When Au2InTi (Fm-3m, powder, Cu2AlMn type, major phase of a two-phase alloy) is measured, the unit cell is a = 6.53 Å.

Researchers measured Al0.811Mg0.189 (Fm-3m, A1 (fcc), solid solubility limit) and found that its unit cell is a = 4.12 Å.